## In2.24(NCN)3 (rhombohedral)
Experimental results
unit cell: a = 6.06 Å, c = 28.84 Å

## N2O4 (monoclinic)
Experimental results
unit cell: a = 5.93 Å, b = 4.77 Å, c = 6.56 Å

## Fe2(SO4)3 (R-3, mikasaite)
Experimental results
unit cell: a = 8.14 Å, c = 21.99 Å

## NiS (R3m, millerite)
Experimental results
unit cell: a = 9.61 Å, c = 3.14 Å

## Ag0.6NbS2 (P63/mmc)
Experimental results
unit cell: a = 3.35 Å, c = 14.43 Å

## Cu3PS4 (powder, enargite type)
Experimental results
unit cell: a = 7.28 Å, b = 6.29 Å, c = 6.07 Å

## NiS2 (Pa-3, pyrite)
Experimental results
unit cell: a = 5.68 Å

## TbInAu (P-62m, powder, Fe2P type)
Experimental results
unit cell: a = 7.69 Å